When Sr(NO3)2 (Hill average of single-crystal elastic constants, 298 K) is measured, the Young's modulus is 36 GPa. When SiC (ceramic, hot-pressed) is measured, the Young's modulus is 425 GPa. When Cr3C2 is measured, the Young's modulus is 373 GPa. Researchers measured AgBr (Fm-3m, rock salt, along [100]) and found that its Young's modulus is 32.9 GPa.